Reported measurements

Measurements on Fe (at 484 nm, 298 K) yield an extinction coefficient of 3.31.
Measurements on Ni (at 632.8 nm, bulk) yield an extinction coefficient of 3.55.